Experiments find that Bi0.5Pb0.5Gd0.075Fe0.425Ti0.5O3 (ceramic, tetragonal perovskite, at 10 kHz, 298 K) has a static permittivity of 208.54. Experiment gives Li2Mg1.1333Ti0.6Ta0.2667O4 (ceramic, rock salt structure, microwave frequency, approximate) a static permittivity of 15.73. Experiment gives BaTi4O9 (ceramic, at 4 GHz) a static permittivity of 38. Experiment gives Se (amorphous, at 25 GHz, 298 K) a static permittivity of 6. Experiments find that CaBi4Ti4O15 (ceramic, bismuth layer (Aurivillius), Mn-modified, free (unclamped), 298 K) has a static permittivity of 148. Experiment gives MnNb2O6 (ceramic, microwave frequency) a static permittivity of 22.4. Experiments find that (NH4)6Sb4(SO4)3F12 (P3, independent of temperature, along a) has a static permittivity of 7.6. Experiment gives GaP (298 K) a static permittivity of 11. Experiments find that BaSO4 (baryte, along a) has a static permittivity of 7.65. Experiment gives SiC (hexagonal) a static permittivity of 10.2. Experiments find that KTaO3 (low-temperature value) has a static permittivity of 5000. Experiments find that Sb2S3 (in the basal plane) has a static permittivity of 15. Experiments find that AlN (approximate value) has a static permittivity of 8.5. Experiments find that NaNb0.4Ta0.6O3 (ceramic) has a static permittivity of 1700. Experiments find that Ba4Gd9Ti18O54 (ceramic, at 1 GHz) has a static permittivity of 69. Experiment gives AgCl a static permittivity of 9.5. Experiment gives Ce2S3 (I-43d, Th3P4 type) a static permittivity of 19. Experiment gives NiO (static limit from optical data) a static permittivity of 12. Experiment gives BaTiO3 (ceramic, poled, perpendicular to poling axis, constant stress) a static permittivity of 1620. Experiments find that LiF (at 1 kHz, 293 to 298 K) has a static permittivity of 8.9. Experiment gives LiTaO3 (along c, 298 K) a static permittivity of 43. Experiments find that Bi2Ti4O11 (ceramic, microwave dielectric ceramic) has a static permittivity of 51. Experiments find that Sr2ScSbO6 (tetragonal, at 1 MHz) has a static permittivity of 12.5. Experiment gives BaTiO3 (ceramic, poled, perpendicular to poling axis, constant stress (free)) a static permittivity of 1450.